Researchers measured MgSiO3 (perovskite, isotropic aggregate from adiabatic single-crystal moduli, 298 K) and found that its bulk modulus is 246 GPa.
Researchers measured Mo (isothermal, 298 K) and found that its bulk modulus is 272 GPa.
When LaRu4P12 (Im-3, filled skutterudite) is measured, the bulk modulus is 172 GPa.
Researchers measured KBr (from cubic single-crystal elastic constants, 298 K) and found that its bulk modulus is 15 GPa.
When NaNO3 (298 K) is measured, the bulk modulus is 26 GPa.
Researchers measured B (R-3m, β-rhombohedral (R-105)) and found that its bulk modulus is 210 GPa.
Researchers measured Mg2SiO4 (Fd-3m, ringwoodite (spinel), hydrous, 2.2 wt% H2O, K' = 7.9) and found that its bulk modulus is 148 GPa.
Researchers measured Fe3C (cementite, paramagnetic state, from equation-of-state fit) and found that its bulk modulus is 190 GPa.
When Mg2SiO4 (Pnma, forsterite (olivine), isothermal, K' = 4.3, to 14.9 GPa, 300 K) is measured, the bulk modulus is 123 GPa.
Researchers measured CdS (greenockite, adiabatic, 298 K) and found that its bulk modulus is 63 GPa.
Researchers measured NaCl (Fm-3m, halite, adiabatic, Voigt-Reuss-Hill average, 298 K) and found that its bulk modulus is 25 GPa.
When Sm0.75Y0.25S (300 K) is measured, the bulk modulus is 8.3 GPa.
When Rb (measurement temperature between 1 and 300 K) is measured, the bulk modulus is 3.1 GPa.
Researchers measured Al (Fm-3m, fcc, isothermal) and found that its bulk modulus is 72 GPa.
Researchers measured Cu0.9519Al0.0481 and found that its bulk modulus is 136 GPa.
Researchers measured Cr2O3 (R-3c, α-Al2O3 type (trigonal), isothermal, Hill average, 293 K) and found that its bulk modulus is 232 GPa.